Experimental results

When SiC (α) is measured, the heat capacity is 28 J/(mol K). Researchers measured C (graphite, mean over range, 273 to 373 K) and found that its heat capacity is 10 J/(mol K). Researchers measured Cu (Fm-3m, fcc, mean over 0-100 C, 273 to 373 K) and found that its heat capacity is 24 J/(mol K). Researchers measured Eu2O3 (monoclinic, 298 K) and found that its heat capacity is 122 J/(mol K). Researchers measured Ru (293 K) and found that its heat capacity is 24 J/(mol K). Researchers measured Na and found that its heat capacity is 27 J/(mol K). When Cr (298.15 K) is measured, the heat capacity is 23 J/(mol K). Researchers measured Fe0.592Ni0.408 (298 K) and found that its heat capacity is 29 J/(mol K). When Se (P3121, trigonal gray, 300 K) is measured, the heat capacity is 25 J/(mol K). When CoS (298 K) is measured, the heat capacity is 47 J/(mol K). Researchers measured BN (298.15 K) and found that its heat capacity is 20 J/(mol K). Researchers measured Gd and found that its heat capacity is 36 J/(mol K). Researchers measured Cu (273 K) and found that its heat capacity is 24 J/(mol K). Researchers measured Bi (298 K) and found that its heat capacity is 26 J/(mol K). When Al2O3 (R-3c, ceramic, corundum, 99.9% purity) is measured, the heat capacity is 80 J/(mol K). Researchers measured InS and found that its heat capacity is 50 J/(mol K). Researchers measured WCl4 (298 K) and found that its heat capacity is 130 J/(mol K). When Cd (hcp, 298 K) is measured, the heat capacity is 26 J/(mol K). Researchers measured Pt (approximate, 273 K) and found that its heat capacity is 26 J/(mol K). Researchers measured SiC (beta, CVD, 298 K) and found that its heat capacity is 29 J/(mol K). When Cu (rounded to one figure) is measured, the heat capacity is 25 J/(mol K). Researchers measured MgSiO3 (orthorhombic, 298 K) and found that its heat capacity is 82 J/(mol K). When MgCl2 is measured, the heat capacity is 76 J/(mol K). When Mg (298 K) is measured, the heat capacity is 25 J/(mol K).